Values from experiment

[lab-measured] Cd (for Cd, in the basal plane, 420 to 600 K): activation energy of diffusion = 82.02 kJ/mol
[lab-measured] Ni0.752Cr0.217Ti0.031 (for Cr, 1173 to 1573 K): activation energy of diffusion = 249.1 kJ/mol
[lab-measured] Cr (for C, 423 to 1873 K): activation energy of diffusion = 110.9 kJ/mol
[lab-measured] TaNi (chemical interdiffusion in the compound, for Ni, 1423 to 1573 K): activation energy of diffusion = 306.9 kJ/mol
[lab-measured] Fe0.972Co0.028 (for Co, 903 to 1023 K): activation energy of diffusion = 266.3 kJ/mol
[lab-measured] Th (alpha, for Th, 998 to 1140 K): activation energy of diffusion = 300 kJ/mol
[lab-measured] Ni0.983W0.017 (polycrystal, for W, 1373 to 1568 K): activation energy of diffusion = 306.1 kJ/mol
[lab-measured] W (N2 pressure 0-300 torr, for N, 1673 to 2473 K): activation energy of diffusion = 118.9 kJ/mol